Experiment gives BaTiO3 (tetragonal, 298 K) a piezoelectric coefficient d15 of 587 pC/N.
Experiments find that BaMgF4 has a piezoelectric coefficient d15 of -5.3 pC/N.